| formula | magnetic order, lab-measured |
|---|---|
| (Fe0.50Ni0.50)75P16B6Al3 (amorphous) | ferromagnetic |
| Ho2O2S | antiferromagnetic |
| MnV2O4 (Fd-3m, spinel) | ferrimagnetic |
| CuCrO2 (R-3m, delafossite, 120° spin structure) | antiferromagnetic |
| Mn2FeReO6 (double perovskite) | ferrimagnetic |
| SrFeO3 (helical magnetic structure) | antiferromagnetic |
| Pb2VO(PO4)2 | antiferromagnetic |
| Co (hcp) | ferromagnetic |
| Rh20Mn80 (film) | antiferromagnetic |
| MnAl (P4/mmm, τ, CuAu type, metastable phase) | ferromagnetic |
| Ni0.762Mn0.238 (film, electrodeposited, 298 K) | ferromagnetic |
| NpC (rock-salt) | ferromagnetic |
| GdCo12B6 (4 K) | ferrimagnetic |
| HoCoSi2 (Cmcm, CeNiSi2 type) | antiferromagnetic |
| TlFe2Se2 | antiferromagnetic |
| Nd3Ni10Co3B2 | ferromagnetic |
| Sr2CrOsO6 (R-3) | ferrimagnetic |
| InMnO3 (hexagonal, canted) | antiferromagnetic |
| YBa2Cu3O6 (order of Cu moments) | antiferromagnetic |
| K2NiF4 (order within layers only, no three-dimensional order seen) | antiferromagnetic |
| Dy (below 85 K; antiferromagnetic from 85 to 179 K) | ferromagnetic |
| Pt3Fe (Pm-3m, L1_2 (Cu3Au type), ordered alloy) | antiferromagnetic |
| Cr3Se4 (monoclinic, distorted NiAs type) | antiferromagnetic |
| NaMnCl3 | antiferromagnetic |
| CePt5 | antiferromagnetic |
| CoCrFeNi (at low temperature; paramagnetic at 300 K) | ferromagnetic |
| Sm0.5Lu0.7Y1.0Ca0.8Ge0.8Fe4.2O12 (Ia-3d, film, garnet) | ferrimagnetic |
| CrSe2 (monolayer, MBE-grown) | antiferromagnetic |
| Sm0.85Tm2.15Fe5O12 (Ia-3d, film, garnet) | ferrimagnetic |
| Ho(Co0.2Ni0.8)2B2C (q = (0, 0, 1)) | antiferromagnetic |